According to lab measurements, Fe2SiO4 (Pnma, fayalite) has a birefringence of 0.052.
In the laboratory, FeCO3 (at 589 nm, siderite) shows a birefringence of 0.24.
According to lab measurements, SiO2 (at 589 nm, quartz, positive uniaxial) has a birefringence of 0.0091.
In the laboratory, SnO2 (at 589 nm, cassiterite) shows a birefringence of 0.097.